As measured, LaC2 (I4/mmm, tetragonal, 1173 K) is found to have a unit cell of a = 4 Å, c = 6.58 Å.